Values from experiment

LiAlSi4O10 (petalite) was studied experimentally, and its density equals 2.41 g/cm³.
CaAl12O19 (P63/mmc, magnetoplumbite type) was studied experimentally, and its density equals 3.84 g/cm³.
As measured, CaMg(CO3)2 (dolomite, specific gravity) is found to have a density of 2.85 g/cm³.
CdTiO3 (perovskite type) was studied experimentally, and its density equals 6.33 g/cm³.
Mg3Al2Si3O12 (pyrope (garnet)) was studied experimentally, and its density equals 3.565 g/cm³.
As measured, Rh5Si3 is found to have a density of 9.562 g/cm³.
BaMg(CO3)2 (R32, norsethite) was studied experimentally, and its density equals 3.837 g/cm³.
W2C (P-3m1, Mo2C type) was studied experimentally, and its density equals 17.2 g/cm³.
As measured, Na2CO3 (298 K) is found to have a density of 2.54 g/cm³.
Cu14Pd70.864Si15.136 (amorphous) was studied experimentally, and its density equals 10.35 g/cm³.
Co (approximate average value, 277 K) was studied experimentally, and its density equals 8.9 g/cm³.
As measured, Ge (298 K) is found to have a density of 5.307 g/cm³.